Reported measurements

Fe0.9703Mn0.0297 (polycrystal, for Fe, 1263 to 1573 K) was studied experimentally, and its diffusion prefactor D0 equals 0.058 cm²/s.

As measured, Tl (polycrystal, α, for Au, in the basal plane, 383 to 533 K) is found to have a diffusion prefactor D0 of 2e-05 cm²/s.

As measured, Zr (polycrystal, β, high-temperature term of two-exponential fit, for Ce, 1153 to 1873 K) is found to have a diffusion prefactor D0 of 42 cm²/s.

As measured, Ni0.97S (for S, along c, 1073 to 1153 K) is found to have a diffusion prefactor D0 of 250 cm²/s.